In the laboratory, CaSO4 (anhydrite, 298 K) shows a formation enthalpy of -1430 kJ/mol.